Reported measurements

| compound | superconducting temperature [K], measured |
|---|---|
| Lu1.2Mo6S8 (R-3, Chevrel) | 2 |
| Nb58Rh42 (amorphous) | 4.7 |
| YBa2Cu3O6.99 (polycrystal) | 90 |
| Tl2Ca2Ba2Cu3O10 (approximate, oxygen content 10+delta) | 120 |